- MgF2: Young's modulus (experimental) 138 GPa
- CrN (Fm-3m, film, B1 NaCl type, sputtered 600 nm film on Si(100), nanocrystalline): Young's modulus (experimental) 225 GPa
- Ti3AlC2: Young's modulus (experimental) 297 GPa
- ZrO2 (monoclinic): Young's modulus (experimental) 250 GPa
- Th: Young's modulus (experimental) 74 GPa
- ZrH1.66 (face-centred cubic): Young's modulus (experimental) 132 GPa
- Al (polycrystal, 99.5% commercial purity, as cast): Young's modulus (experimental) 69 GPa
- Ho2O3: Young's modulus (experimental) 175 GPa
- Eu: Young's modulus (experimental) 18 GPa
- Cu (Fm-3m, fcc, 293 K): Young's modulus (experimental) 110 GPa
- Zn (P63/mmc, hcp, along c): Young's modulus (experimental) 35 GPa
- C (monolayer, graphene, in the basal plane): Young's modulus (experimental) 1020 GPa
- TiAl (P4/mmm, L1_0, 298 K): Young's modulus (experimental) 173 GPa
- Pt (293 K): Young's modulus (experimental) 171 GPa
- Al2O3 (ceramic, substrate ceramic of density 3.6 g/cm3): Young's modulus (experimental) 380 GPa
- TiB2: Young's modulus (experimental) 549 GPa
- Pt (isotropic): Young's modulus (experimental) 168 GPa
- Sn (298 K): Young's modulus (experimental) 47 GPa
- Si3N4 (ceramic, sintered, density 3.1 g/cm3, 1260 K): Young's modulus (experimental) 300 GPa
- ZrC (face-centred cubic, 2473 K): Young's modulus (experimental) 310 GPa
- Cu: Young's modulus (experimental) 117 GPa
- TiO2 (P42/mnm, rutile): Young's modulus (experimental) 277 GPa
- Al2O3 (rhombohedral, 293 K): Young's modulus (experimental) 378 GPa
- MgAl2O4 (ceramic, spinel, about 5% porosity): Young's modulus (experimental) 238 GPa